[experimental] CePt2Sn2: Curie-Weiss temperature = -25 K